Measured properties

formula & method & diffusion prefactor D0 [cm²/s] \\
\hline
Pb0.8973Tl0.1027 (polycrystal, for Pb, 479 to 596 K) & experiment & 0.88 \\
Ti (Im-3m, bcc, commercial Ti, purity 99.2%, for Cr, 1253 to 1451 K) & experiment & 0.005 \\
Ge (low dopant concentration, for As) & experiment & 10.3 \\
Fe0.9165Si0.0835 (for Si) & experiment & 1.82 \\
Ag (fcc, first term of two-exponential fit, for Ag, 594 to 994 K) & experiment & 0.046 \\
PbTe (tracer, Pb-rich crystals, for Te, 833 to 993 K) & experiment & 6.5e-07 \\
CdTe (in vacuum, for In, 723 to 1273 K) & experiment & 0.08 \\
Fe (Fm-3m, γ (fcc), 0.1 at% C, for C) & experiment & 0.45 \\